Values from experiment

| composition | bond length [Å], measured |
|---|---|
| Si (Ia-3, Si(III), cI16, metastable phase, shortest of two distances, for Si-Si) | 2.3 |
| Al2SiO5 (P-1, kyanite, average over third Al site, for Al-O) | 1.9 |
| P (black phosphorus, out-of-plane bond within puckered layer, for P-P) | 2.2 |
| NaI (Fm-3m, NaCl structure, for Na-I, 298 K) | 3.2 |
| YSF (P63/mmc, hexagonal β, Y(2)-S, for Y-S) | 2.8 |
| HfTe5 (orthorhombic, shortest anion-anion pair, for Te-Te) | 2.8 |
| NbI4 (shortest (terminal) of three M-X distances in the MX6 octahedron, for Nb-I) | 2.7 |
| Na2CuF4 (shortest bonds of distorted octahedron, for Cu-F) | 1.9 |